Laboratory data

compound, source, Young's modulus [GPa]
"Si3N4 (ceramic, hot-pressed, average of commercial grades)", experimental, 317
"CuAu (polycrystal, fcc)", experimental, 102.97